Laboratory data

composition	static permittivity (lab-measured)
BaTiO3 (ceramic, 0.1 wt% Ho additive, at 1 kHz, 300 K)	807
Y3Fe5O12 (Ia-3d, ceramic, garnet, at X-band)	16.2
Ta2O5 (film, anodic film, varies with formation voltage, 298 K)	25
BeO (ceramic, 99% BeO, at 1 MHz, 298 K)	6.8
Y2O3	15
Ca0.7Nd0.3Ti0.7Al0.3O3 (perovskite, microwave frequency)	43
Al2O3 (R-3c, ruby, ruby (Cr-doped), at 10 kHz, along c, 293 K)	11.28
Ba3ZnTa2O9 (ceramic, hexagonal ordered perovskite, at 12 GHz, sintered 1350 C for 120 h, density 7.73 g/cm3)	29.5